Reported measurements

## MgSiO3 (ilmenite)
Experimental results
elastic constant C14: -27 GPa

## LiNbO3 (trigonal, 298 K)
Experimental results
elastic constant C14: 9 GPa

## Te (trigonal)
Experimental results
elastic constant C14: 12.4 GPa

## Ca6Al2(SO4)3(OH)12(H2O)26 (ettringite)
Experimental results
elastic constant C14: 0.6 GPa